{"formula": "K3Co(CN)6 (3s, for Co)", "source": "experimental", "core-level binding energy [eV]": 104}
{"formula": "Ca (2p3/2, for Ca)", "source": "experimental", "core-level binding energy [eV]": 346.61}
{"formula": "Pr(IO3)3 (3d3/2, relative to vacuum level, for Pr)", "source": "experimental", "core-level binding energy [eV]": 962.2}
{"formula": "TiC (2p, for Ti)", "source": "experimental", "core-level binding energy [eV]": 454.4}
{"formula": "SnSe2 (Sn 3d, clean surface, for Sn)", "source": "experimental", "core-level binding energy [eV]": 486.2}
{"formula": "Ba (4p1/2, for Ba)", "source": "experimental", "core-level binding energy [eV]": 192.1}
{"formula": "SiO2 (film, Si 2p, plasma CVD film from HMDSO with oxygen at 250 C, C 1s reference 285.0 eV, for Si)", "source": "experimental", "core-level binding energy [eV]": 103.9}
{"formula": "BiVO4 (powder, monoclinic scheelite, 4f7/2, for Bi)", "source": "experimental", "core-level binding energy [eV]": 158.52}
{"formula": "Fe(Fe(NO)(CN)5) (Fe 2p3/2, nitroprusside iron, for Fe)", "source": "experimental", "core-level binding energy [eV]": 711.3}
{"formula": "CuInSe2 (film, 3d5/2, for Se)", "source": "experimental", "core-level binding energy [eV]": 53.8}
{"formula": "Zr (Zr 3d5/2, for Zr)", "source": "experimental", "core-level binding energy [eV]": 179.6}
{"formula": "NiO (2p3/2, for Ni)", "source": "experimental", "core-level binding energy [eV]": 854.2}
{"formula": "MoO2.91 (amorphous, film, O 1s, Mo-O component, as deposited, for O)", "source": "experimental", "core-level binding energy [eV]": 530.8}
{"formula": "Pt (5p3/2, for Pt)", "source": "experimental", "core-level binding energy [eV]": 52}
{"formula": "Al2O3 ((11-20) face, O 1s, oxide component, take-off angle 20 deg, C 1s at 284.8 eV, for O)", "source": "experimental", "core-level binding energy [eV]": 530.7}
{"formula": "Bi (4f5/2, for Bi)", "source": "experimental", "core-level binding energy [eV]": 161.9}